With a gap of 0.78 eV, Mg₂Si is a semiconductor. PdSi is metallic, so its gap is 0 eV.